Experimental results

## KI
Measured results
static permittivity: 5.2